Values from experiment

GaN (P63mc, film, wurtzite, A1, Mg-doped, on sapphire) | measured | zone-centre TO phonon 536 cm⁻¹
RbCl | measured | zone-centre TO phonon 116 cm⁻¹